Experiments find that CaSiO3 (pseudo-wollastonite (α)) has a melting point of 1821 K.
Experiments find that HfO2 (cubic) has a melting point of 3076 K.